Reported measurements

- Mg2GeO4 (Pnma, orthorhombic): density (experimental) 4.02 g/cm³
- MgAlBO4 (sinhalite): density (experimental) 3.46 g/cm³
- Co0.83Fe2.17O4: density (experimental) 5.29 g/cm³
- MnO2 (synthetic): density (experimental) 5.03 g/cm³
- PbAl3(PO4)2(OH)5(H2O) (plumbogummite, calculated from X-ray cell): density (experimental) 4.025 g/cm³
- ThO2 (theoretical full density): density (experimental) 10 g/cm³
- Pu6Fe (I4/mcm, U6Mn type): density (experimental) 17.07 g/cm³
- Cu2GeTe3 (diamond type, experimental): density (experimental) 6.14 g/cm³
- KIn(OH)PO4 (orthorhombic, calculated from X-ray cell): density (experimental) 3.624 g/cm³
- NaCa4Al3Si5O19 (sarcolite): density (experimental) 2.92 g/cm³
- LiFe(WO4)2 (C2/c, X-ray density): density (experimental) 7.15 g/cm³
- KAlSi3O8 (microcline, specific gravity of natural mineral): density (experimental) 2.56 g/cm³